Experimental results

## UO2 (Fm-3m, fluorite)
Experimental results
elastic constant C44: 64.1 GPa

## Be (P63/mmc, hcp, 298 K)
Experimental results
elastic constant C44: 154.9 GPa

## GaN (P63mc, film, wurtzite, 298 K)
Experimental results
elastic constant C44: 109 GPa

## TiO2 (P42/mnm, rutile)
Experimental results
elastic constant C44: 123.8 GPa

## MgAl2O4 (Fd-3m, spinel, 298 K)
Experimental results
elastic constant C44: 154.8 GPa

## FeAl2O4 (Fd-3m, hercynite, spinel, 298 K)
Experimental results
elastic constant C44: 133.5 GPa

## Au (Fm-3m, fcc, 800 K)
Experimental results
elastic constant C44: 35.5 GPa

## TiN (film, cubic, epitaxial single-crystal film on MgO(001), 0.44 um thick)
Experimental results
elastic constant C44: 168 GPa

## NaFe3B3Al6Si6O27(OH)3F (schorl (tourmaline))
Experimental results
elastic constant C44: 65 GPa

## Si3N4 (P63/m, β, whiskers)
Experimental results
elastic constant C44: 124 GPa

## Eu3Fe5O12 (garnet, 300 K)
Experimental results
elastic constant C44: 76.2 GPa

## Ni (fcc)
Experimental results
elastic constant C44: 118 GPa